[measured] Si (amorphous, at 500 nm, mainly polished surfaces, 298 K): reflectance = 48 %
[measured] Pd4Sb3 (at 650 nm, ungavaite, R2, in air): reflectance = 60.7 %
[measured] Sb2S3 (at 420 nm, stibnite, minimum): reflectance = 34 %
[measured] Rh (film, at 650 nm): reflectance = 81.1 %
[measured] KCl (at 10600 nm, 298 K): reflectance = 3 %
[measured] Ni (at 1000 nm, polished surface): reflectance = 72 %
[measured] Au (at 600 nm): reflectance = 91 %
[measured] Pd14Ag2Te9 (I4/m, at 470 nm, lukkulaisvaaraite, R1, lower of two polarisations): reflectance = 40.9 %
[measured] Au0.831Ag0.169 (at 470 nm, 900 fine): reflectance = 43.5 %
[measured] PbS (at 10000 nm): reflectance = 36 %
[measured] FeS (P4/nmm, at 400 nm, mackinawite, R1, lower polarised value, natural mineral, minor Ni): reflectance = 21 %
[measured] GaP (at 12000 nm, polished surface): reflectance = 24 %
[measured] RhAs (Pnma, at 580 nm, cherepanovite, R2, higher of two polarisation values): reflectance = 46.6 %
[measured] Fe2O3 (at 500 nm, α): reflectance = 29 %
[measured] Au (film, at 1500 nm, fresh vacuum-evaporated surface): reflectance = 98.2 %
[measured] InP (at 619.9 nm, 300 K): reflectance = 31.7 %
[measured] V (at 124 nm): reflectance = 13.3 %
[measured] Cu2S (chalcocite, visible light): reflectance = 33 %
[measured] Ag3AsS3 (proustite, green light, mean over orientations): reflectance = 28 %
[measured] Fe (at 253.7 nm, electrolytic iron, cold rolled and thermally etched, in vacuum, 1252 K): reflectance = 51 %
[measured] Au0.561Ag0.439 (at 470 nm, 700 fine): reflectance = 66.8 %
[measured] Ag0.669Al0.331 (film, at 377 nm, γ, 298 K): reflectance = 66 %
[measured] V7S8 (P3221, at 589 nm, eliopoulosite, natural mineral, ordinary ray, in the basal plane): reflectance = 40 %
[measured] Sb2S3 (at 600 nm, stibnite, minimum): reflectance = 31 %
[measured] CuS (covellite, in air, along c): reflectance = 24.3 %
[measured] LiCl (at 43800 nm, reststrahlen peak maximum, 298 K): reflectance = 84 %
[measured] Ni (at 650 nm, polished surface, 293 K): reflectance = 66 %
[measured] CdTe (at 20000 nm, polished surface): reflectance = 23 %
[measured] CdS (P63mc, at 640 nm, greenockite, polished section): reflectance = 18 %
[measured] PtSn (P63/mmc, at 400 nm, niggliite, R2, higher of two polarisations, natural mineral): reflectance = 55 %
[measured] Te (at 200 nm): reflectance = 21 %
[measured] Pb5Sb4S11 (at 579 nm, boulangerite, in the basal plane): reflectance = 40.4 %